{"formula": "Bi (polycrystal, cast rod)", "source": "measured", "Young's modulus [GPa]": 31.87}
{"formula": "P (black phosphorus, few-layer, along zigzag)", "source": "measured", "Young's modulus [GPa]": 93.3}
{"formula": "TlBr0.42I0.58 (KRS-5, nominal composition, 298 K)", "source": "measured", "Young's modulus [GPa]": 15.9}
{"formula": "C (Fd-3m, diamond, along [111])", "source": "measured", "Young's modulus [GPa]": 1190}
{"formula": "SiO2 (amorphous, silica glass, fibre)", "source": "measured", "Young's modulus [GPa]": 69}
{"formula": "ZnS (polycrystal, cubic, CVD, hot isostatically pressed, multispectral grade)", "source": "measured", "Young's modulus [GPa]": 88}
{"formula": "Al", "source": "measured", "Young's modulus [GPa]": 72.4}
{"formula": "Ta (additively manufactured)", "source": "measured", "Young's modulus [GPa]": 168}
{"formula": "Al2O3 (whisker, along its axis)", "source": "measured", "Young's modulus [GPa]": 400}
{"formula": "Au (maximum over directions, along [111])", "source": "measured", "Young's modulus [GPa]": 111.8}
{"formula": "Si (nanobeam about 255 nm thick, along [110])", "source": "measured", "Young's modulus [GPa]": 182}
{"formula": "Ni (wrought/cast)", "source": "measured", "Young's modulus [GPa]": 206}
{"formula": "Mg2Al4Si5O18 (ceramic, cordierite, 98.4% dense, 298 K)", "source": "measured", "Young's modulus [GPa]": 134}
{"formula": "Cr0.415Al0.585N (Fm-3m, film, B1 cubic, sputtered nanostructured film)", "source": "measured", "Young's modulus [GPa]": 370}
{"formula": "Ca (Fm-3m, fcc)", "source": "measured", "Young's modulus [GPa]": 19.6}
{"formula": "Nb (Im-3m, A2 (bcc))", "source": "measured", "Young's modulus [GPa]": 104.44}